Experimental results

- NbO (Pm-3m): density (lab-measured) 7.3 g/cm³